compound	saturation moment per atom (measured) [μB]
Cr5S6 (ordered NiAs type, maximum value, in ferrimagnetic state above 158 K)	0.05
CrO2	0.7
GdAl2 (Fd-3m, C15)	2.32
LaFe10.5Si2.5	1.39
Er2Fe17N2.7 (P63/mmc, Th2Ni17 type, 4.2 K)	0.945
Pr2Fe14B (at 35 T, 4.2 K)	2.19
LiHoF4 (I41/a, scheelite, along c, 0 K)	1.16
Pd2MnSb (L21, spontaneous magnetisation at 4.2 or 5 K)	1.1